[experimental] (NH4)2BeF4 (at 100 kHz, along b, 293 K): static permittivity = 8.8
[experimental] La0.5Bi0.5Mn0.67Co0.33O3 (perovskite, approximate, low-temperature plateau well below 120 K): static permittivity = 40
[experimental] Bi12MnO20 (ceramic, microwave frequency, slightly oxygen-deficient): static permittivity = 39.4
[experimental] SiO2 (α-quartz, constant stress, along c): static permittivity = 4.6
[experimental] SiO2 (amorphous, synthetic fused silica, at 1 MHz, 298 K): static permittivity = 4
[experimental] RbHSO4 (orthorhombic, along a): static permittivity = 7
[experimental] Pb0.98(Zr0.52Ti0.48Nb0.024)O3 (ceramic, poled, eps33 at constant stress): static permittivity = 1700
[experimental] N2O (solid, 70 K): static permittivity = 2.023
[experimental] Pb3MgNb2O9 (perovskite, 298 K): static permittivity = 8500
[experimental] NH4H2PO4 (tetragonal, along c, 298 K): static permittivity = 15.4
[experimental] NaBr: static permittivity = 6.4
[experimental] CdS (clamped, hexagonal 6mm, along c): static permittivity = 9.53
[experimental] AlN (P63mc, film, wurtzite, typical value, (001)-textured film, along c): static permittivity = 10.5
[experimental] Ca0.65La0.35Ti0.65Al0.35O3 (ceramic, at microwave frequency): static permittivity = 37
[experimental] Ba4La2Ti3Nb2O18 (ceramic, microwave frequency): static permittivity = 55.1
[experimental] LiTaO3 (at 1 MHz, 300 K): static permittivity = 43
[experimental] Al2O3 (sapphire, along c, 77 K): static permittivity = 11.6
[experimental] SiO2 (amorphous, fused quartz, approximate, at RF): static permittivity = 3.8
[experimental] Al2O3 (ceramic, 99.5% purity, approximate, microwave): static permittivity = 10
[experimental] CaTi0.4Mg0.2Nb0.4O3 (ceramic, microwave frequency): static permittivity = 47
[experimental] K0.9Ba0.1Ga1.1Ge2.9O8 (ceramic, microwave frequency, sintered at 990 C): static permittivity = 6.6
[experimental] CaTi0.35Mg0.2167Nb0.4333O3 (ceramic, microwave frequency): static permittivity = 44.2
[experimental] CaTiO3 (ceramic, typical technical ceramic): static permittivity = 140
[experimental] GaN (hexagonal, neither constant stress nor constant strain, in the basal plane): static permittivity = 9.5
[experimental] Ba0.917Ca0.083TiO3 (ceramic, tetragonal perovskite, poled, clamped (constant strain), perpendicular to poling axis): static permittivity = 1000
[experimental] Ba3MgTa2O9 (hexagonal perovskite): static permittivity = 24.6
[experimental] HfO2 (film, anodic passive film on Hf, capacitance at 1 kHz): static permittivity = 14
[experimental] NdYBaZn0.45Cu0.55O5 (ceramic, at microwave frequency): static permittivity = 16
[experimental] CeO2 (ceramic, doped with 1 mol% Sm2O3, microwave frequency): static permittivity = 23.93
[experimental] KAl3Si3O10(OH)2 (muscovite, microwave or radio frequency, along c): static permittivity = 7
[experimental] Ca0.45Li0.125Nd0.225Dy0.1TiO3 (ceramic, at microwave (GHz) frequency): static permittivity = 121.3
[experimental] TiO2 (P42/mnm, ceramic, rutile, at 1 MHz, 351 K): static permittivity = 87.5